Reported measurements

As measured, BaTiSi3O9 (P-6c2, benitoite) is found to have a unit cell of a = 6.61 Å, c = 9.72 Å.
VO2 (M1 monoclinic) was studied experimentally, and its unit cell equals a = 5.75 Å, b = 4.54 Å, c = 5.38 Å.
CeP5O14 (type IV, triclinic) was studied experimentally, and its unit cell equals a = 9.23 Å, b = 8.89 Å, c = 7.22 Å.
As measured, K2PbCo(NO2)6 (cubic) is found to have a unit cell of a = 10.4 Å.